Researchers measured Ti and found that its Young's modulus is 109 GPa.
Researchers measured MgF2 (surface modulus of uncoated optical substrate) and found that its Young's modulus is 136 GPa.
When Al (polycrystal, cast, 99% purity, in tension) is measured, the Young's modulus is 69 GPa.
Researchers measured Cu (film, electrodeposited at 30 mA/cm2, as-deposited) and found that its Young's modulus is 110 GPa.
Researchers measured Ti0.706V0.294 (Im-3m, polycrystal, β (bcc), VRH average of measured single-crystal constants) and found that its Young's modulus is 83 GPa.
When AlAs (F-43m) is measured, the Young's modulus is 116 GPa.
Researchers measured W (773 K) and found that its Young's modulus is 379 GPa.
When Cu (polycrystal, annealed) is measured, the Young's modulus is 123 GPa.
When Be (fibre or wire) is measured, the Young's modulus is 300 GPa.
When SiC (ceramic, engineering ceramic) is measured, the Young's modulus is 420 GPa.
Researchers measured ZnS (polycrystal, vapor deposited, 773 K) and found that its Young's modulus is 45 GPa.
When SiC (amorphous, film, sputtered) is measured, the Young's modulus is 212 GPa.